Ag (film, at 400 nm, freshly evaporated opaque film) by measurement -> reflectance 95.6 %
CoS2 (at 589 nm, cattierite) by measurement -> reflectance 33.9 %
GaAs (at 400 nm, derived from measured pseudo-optical function) by measurement -> reflectance 47.7 %
Pt (at 600 nm) by measurement -> reflectance 64 %